Experimental results

[lab-measured] GdBa2Cu3O7 (Gd ions): magnetic order = antiferromagnetic
[lab-measured] CeRh3B2 (itinerant electron): magnetic order = ferromagnetic
[lab-measured] ErBa2Cu3O6.9 (rare-earth sublattice, oxygen-rich): magnetic order = antiferromagnetic
[lab-measured] FeO(OH) (δ, hexagonal): magnetic order = ferrimagnetic
[lab-measured] NiCl2 (ferromagnetic planes stacked antiferromagnetically, spins in the planes): magnetic order = antiferromagnetic
[lab-measured] FeTe (bicollinear order): magnetic order = antiferromagnetic
[lab-measured] MnZn: magnetic order = ferromagnetic
[lab-measured] DyNi2B2C (commensurate, wave vector (0,0,1)): magnetic order = antiferromagnetic
[lab-measured] Fe75P18C7 (amorphous, liquid-quenched alloy, ferromagnetic at room temperature): magnetic order = ferromagnetic
[lab-measured] Y1.3Gd1Yb0.7Ga0.9Fe4.1O12 (Ia-3d, garnet): magnetic order = ferrimagnetic
[lab-measured] Nd0.5Sr0.5MnO3: magnetic order = antiferromagnetic
[lab-measured] CuCr2S4 (Fd-3m, spinel): magnetic order = ferromagnetic
[lab-measured] Zn0.90Fe0.10O (P63mc, film, wurtzite, observed at room temperature, sputtered on Al2O3 (0001), 298 K): magnetic order = ferromagnetic
[lab-measured] GdVO4 (tetragonal): magnetic order = antiferromagnetic
[lab-measured] CaMn3V4O12: magnetic order = antiferromagnetic
[lab-measured] HoAs (Fm-3m, rocksalt, zero field): magnetic order = antiferromagnetic
[lab-measured] LaMn0.8Cr0.2O3: magnetic order = ferromagnetic
[lab-measured] Mn0.98Cr0.02CoGe (polycrystal, annealed melt-spun ribbon): magnetic order = ferromagnetic
[lab-measured] Nd3Ga5O12 (garnet): magnetic order = antiferromagnetic
[lab-measured] PrCo2P2: magnetic order = antiferromagnetic
[lab-measured] Fe2Cr0.98Mn0.02Al (Pm-3m, polycrystal, B2, arc-melted, chemically disordered): magnetic order = ferromagnetic
[lab-measured] FeO (wüstite, bulk): magnetic order = antiferromagnetic
[lab-measured] Sm2Mo2O7 (Fd-3m, pyrochlore, nominal, oxygen content 7-x): magnetic order = ferromagnetic
[lab-measured] KCoF3: magnetic order = antiferromagnetic
[lab-measured] NdNiC2 (Amm2, CeNiC2 type): magnetic order = antiferromagnetic
[lab-measured] TmAl (weak field, metamagnetic, non-collinear): magnetic order = antiferromagnetic
[lab-measured] GdCoO3 (orthorhombic): magnetic order = antiferromagnetic
[lab-measured] Ti8Fe3Ru18B8: magnetic order = ferrimagnetic
[lab-measured] YbNiO3 (orthorhombic): magnetic order = antiferromagnetic
[lab-measured] Cs2FeF5(H2O): magnetic order = antiferromagnetic
[lab-measured] YbNi3: magnetic order = ferrimagnetic
[lab-measured] La4Ba2Cu2O10 (422 phase): magnetic order = ferromagnetic